Reported measurements

Experiment gives NbN (300 K) a Seebeck coefficient of 0.6 μV/K.

Experiment gives Mn (older Pb reference scale, 273 K) a Seebeck coefficient of -10 μV/K.

Experiments find that ZnSb (polycrystal, 1.3e+18 carriers per cm³, p-type) has a Seebeck coefficient of 375 μV/K.

Experiment gives Rb (273 K) a Seebeck coefficient of -9.5 μV/K.